Experimental results

In the laboratory, LaN (Fm-3m, NaCl type) shows a unit cell of a = 5.295 Å.

According to lab measurements, AgHgSI (high-temperature modification, orthorhombic) has a unit cell of c = 7.075 Å.

In the laboratory, KH2PO4 shows a unit cell of c = 6.95 Å.

According to lab measurements, Bi8TiO14 (I23) has a unit cell of a = 10.19 Å.